Values from experiment

GaAs (F-43m, zincblende, pure) by measurement -> elastic constant C12 53.2 GPa